Laboratory data

Experiment gives Al6Si2O13 (ceramic, mullite) a melting point of 1890 °C.

Experiment gives S (monoclinic β, natural, melt at allotrope equilibrium) a melting point of 114.5 °C.

Experiments find that Si (cubic) has a melting point of 1420 °C.

Experiment gives Ho a melting point of 1463 °C.

Experiment gives TaN (hcp) a melting point of 3000 °C.

Experiment gives TlSbS2 a melting point of 484 °C.

Experiments find that Ti (bcc) has a melting point of 1668 °C.

Experiment gives As (under its own vapour pressure, not 1 atm) a melting point of 817 °C.

Experiment gives TiO (cubic) a melting point of 1750 °C.

Experiment gives Ca2Al2SiO7 (tetragonal) a melting point of 1590 °C.

Experiments find that NaSn5Pb13SbTe20 (polycrystal, cubic) has a melting point of 888 °C.

Experiments find that ZnGa2Se4 (incongruent) has a melting point of 1157 °C.

Experiments find that Cu5U (incongruent) has a melting point of 1052 °C.

Experiments find that ReOF5 has a melting point of 41 °C.

Experiments find that Ne (solid) has a melting point of -248.45 °C.

Experiments find that SnF2 has a melting point of 212 °C.